Reported measurements

composition	Young's modulus (experimental) [GPa]
UO2 (ceramic, extrapolated to zero porosity, 298 K)	225
TiB2 (ceramic, 3.5 um grains, density 4.37 g/cm3, 0.8 wt% Ni)	517
TiO2 (density 4100 kg/m3, read from graph)	254.5
Ni (polycrystal, 99.95% purity, annealed, 298 K)	207